Values from experiment

compound, source, transverse speed of sound [km/s]
"Mg2SiO4 (forsterite, displacement along [001], along [100])", experimental, 5.028
"Ni (isotropic solid, 293 K)", experimental, 2.96
"ZnO (hexagonal, along c, 293 K)", experimental, 2.84
"SiO2 (amorphous, fused silica)", experimental, 3.76
"Al2O3 (R-3c, fast shear wave, along [11-20])", experimental, 6.69
"Mg0.8Fe0.2SiO3 (bronzite (orthopyroxene), displacement along [001], along [010])", experimental, 4.937
"SiC (ceramic, hot-pressed, 298 K)", experimental, 7.5
"MnTe (hexagonal, in 40 kOe magnetic field, 321 K)", experimental, 1.73
"Y2O3 (polycrystal, cubic, 298 K)", experimental, 3.609
"Pb (along [111], 293 K)", experimental, 0.8
"KAl3Si3O10(OH)2 (muscovite, displacement along [1-10], along [110])", experimental, 4.86
"SnO2 (cassiterite, mean value for mineral)", experimental, 3.4
"CaO (Fm-3m, rock salt, Hill average from single-crystal constants, 298 K)", experimental, 4.928
"RbCaF3 (Pm-3m, cubic perovskite, isotropic Hill average of measured single-crystal elastic constants, 298 K)", experimental, 2.821
"Mg (hexagonal, polarised along [001], along [100], 293 K)", experimental, 3.06
SiO2 (quartz), experimental, 4.03
"Pb0.05Sn0.95Te (Fm-3m, NaCl type, polarised along [1-10], along [110], 298 K)", experimental, 2.79
"Si (polarised along [001], along [110], 298 K)", experimental, 5.86
"C (Fd-3m, diamond, type I, along [001], 300 K)", experimental, 12.8
"Hg2I2 (tetragonal, Hill average from single-crystal constants, 298 K)", experimental, 0.863
Al (at 5 MHz), experimental, 3.13
"La0.75Fe3CoSb12 (Im-3, skutterudite, 98% dense, 298 K)", experimental, 2.68
"Ge (polarised along [1-10], along [110], 293 K)", experimental, 2.75
CaSiO3 (wollastonite), experimental, 4.26
"ZnS (β, along [110])", experimental, 2.165
"CsBr (along [111], 293 K)", experimental, 1.5
"Mg (polycrystal, 293 K)", experimental, 3.05
"Al2O3 (zero-pressure intercept of fit to high-pressure data, 298 K)", experimental, 6.41
"Si3N4 (ceramic, hot-pressed, 298 K)", experimental, 6.1
"TiO2 (P42/mnm, rutile, along c)", experimental, 5.404
"TeO2 (tetragonal, Hill average from single-crystal constants, 293 K)", experimental, 1.846
"MgSiO3 (R-3, ilmenite, isotropic aggregate (VRH), 298 K)", experimental, 5.9